Reported measurements

[experimental] P (Cmce, film, black phosphorus, 46 nm thick flake, photoluminescence, 80 K): band gap = 0.3 eV
[experimental] Zn0.9Mn0.1Se (E0 gap, from two-LO-phonon resonance, resonant Raman scattering, 80 K): band gap = 2.8 eV
[experimental] PbTe (Fm-3m, rock salt, 300 K): band gap = 0.3 eV
[experimental] Si (approximate value): band gap = 1.1 eV
[experimental] Fe2O3 (α, indirect, 300 K): band gap = 2.2 eV
[experimental] In0.45Ga0.55P (on GaAs): band gap = 1.9 eV
[experimental] AgAlO2 (β, cristobalite type): band gap = 2.8 eV
[experimental] Ga0.5In0.5As: band gap = 0.8 eV
[experimental] AlN (wurtzite, direct, 300 K): band gap = 6.2 eV
[experimental] AlN (P63mc, wurtzite, direct, cryogenic temperature): band gap = 6.2 eV
[experimental] P (black, orthorhombic, 0 K): band gap = 0.3 eV
[experimental] GaAs (lightly doped, 300 K): band gap = 1.4 eV
[experimental] ReSi2 (approximate value): band gap = 0.2 eV
[experimental] InAs (300 K): band gap = 0.4 eV
[experimental] AlP (F-43m, zincblende, indirect, X, 300 K): band gap = 2.5 eV
[experimental] CsCdSmSe3 ((001) face, orthorhombic): band gap = 2.5 eV